{"formula": "Hf0.14Re0.86 (A12)", "source": "lab-measured", "superconducting temperature [K]": 5.9}
{"formula": "NbN (Fm-3m, film, NaCl type, maximum, 200 nm (100)-oriented film on MgO, N content optimised)", "source": "lab-measured", "superconducting temperature [K]": 16}
{"formula": "Hg (α, rhombohedral)", "source": "lab-measured", "superconducting temperature [K]": 4.2}
{"formula": "H0.05Nb0.95 (cubic, bcc)", "source": "lab-measured", "superconducting temperature [K]": 7.8}
{"formula": "In3Te4", "source": "lab-measured", "superconducting temperature [K]": 1.2}
{"formula": "Bi2Sr2CaCu2O8 (film, 2212, zero resistance, approximate, annealed film on MgO)", "source": "lab-measured", "superconducting temperature [K]": 70}
{"formula": "Nb0.546Ti0.454 (30 wt% Ti alloy)", "source": "lab-measured", "superconducting temperature [K]": 9.8}
{"formula": "Mo (film, maximum reported for thin films)", "source": "lab-measured", "superconducting temperature [K]": 6.7}
{"formula": "Mo6Se7Br (Chevrel)", "source": "lab-measured", "superconducting temperature [K]": 7.1}
{"formula": "NbSe2 (monolayer, 2H, 2D limit)", "source": "lab-measured", "superconducting temperature [K]": 1.9}
{"formula": "MgB2 (film, laser-ablated film on sapphire, transition width 1 K)", "source": "lab-measured", "superconducting temperature [K]": 32}
{"formula": "Tl2Ba2CaCu2O8 (Tl-2212, tetragonal)", "source": "lab-measured", "superconducting temperature [K]": 108}
{"formula": "Mo6S8 (Chevrel phase)", "source": "lab-measured", "superconducting temperature [K]": 1.6}
{"formula": "BW2", "source": "lab-measured", "superconducting temperature [K]": 3.1}
{"formula": "Eu1.88Ce0.12Cu0.99Ni0.01O4 (onset, approximate)", "source": "lab-measured", "superconducting temperature [K]": 4}
{"formula": "LaFeAsO0.65H0.35 (1111-type, maximum of second dome, ambient pressure)", "source": "lab-measured", "superconducting temperature [K]": 36}
{"formula": "Nb3Ge (film, A15, approximate onset, sputtered film, nominal composition)", "source": "lab-measured", "superconducting temperature [K]": 23}
{"formula": "Hg0.8Pb0.2Ba2Ca2Cu3O8 (P4/mmm, tetragonal)", "source": "lab-measured", "superconducting temperature [K]": 125}
{"formula": "Mo (film)", "source": "lab-measured", "superconducting temperature [K]": 0.96}
{"formula": "GeLaPt (I41md, LaPtSi type)", "source": "lab-measured", "superconducting temperature [K]": 3.5}
{"formula": "TlBa2Ca3Cu4O11 (Tl-1234, nominal oxygen content)", "source": "lab-measured", "superconducting temperature [K]": 122}
{"formula": "YBa2Cu3O7 (film, onset, on buffered NiW tape, 0.8 K transition width)", "source": "lab-measured", "superconducting temperature [K]": 90}
{"formula": "BaPb0.75Bi0.25O3", "source": "lab-measured", "superconducting temperature [K]": 12}
{"formula": "HgBa2Ca4Cu5O13 (tetragonal, maximum reported Tc)", "source": "lab-measured", "superconducting temperature [K]": 110}